Measured properties

Researchers measured InAs0.82Sb0.18 (polycrystal, 3.7e+16 carriers per cm³, macrocrystalline, zone refined, 300 K) and found that its electron mobility is 28400 cm²/(V s).
Researchers measured InSb (film, 1e+15 carriers per cm³, n-type, unintentionally doped, epitaxial on InSb, Hall, 77 K) and found that its electron mobility is 253000 cm²/(V s).
When Ga0.431In0.569As (film, nominally undoped, n-type, epitaxial on InP, Hall, 300 K) is measured, the electron mobility is 12000 cm²/(V s).
Researchers measured GaAs (F-43m, zincblende, carrier density below 1e15 cm-3, 300 K) and found that its electron mobility is 8000 cm²/(V s).